Values from experiment

formula	heat of fusion (measured) [kJ/mol]
Nd	7.142
LiOH (tetragonal)	20.96
KBr	25.7
H2S	2.395
PbSO4	40.2
Rb	2.2
Hg (solid)	2.324
P (white (P4))	0.659
CrSi2	127.5
AlI3	16.74
BeAl2O4 (Pnma, chrysoberyl)	170
MnS	26.1
MoO3 (orthorhombic)	48.91
CS2	4.389
Cs (Im-3m, bcc)	2.1
LiClO4	29
P4O6	14.23
TlCl	15.9
SiO2 (quartz, metastable congruent melting, 1700 K)	9.4
Ar (cubic closest-packed)	1.17
Mg (enthalpy term of linear free energy of melting)	8.95
Sr(OH)2	21
SO2	7.365
HgCl2	19.6
TlNO3 (cubic)	9.58
NbCl5	30
Fe	13.81
SnI4 (Pa-3)	19.2
BaSiO3	57.74
RbO2	21
Pt	22.175
CaI2 (hexagonal)	41.8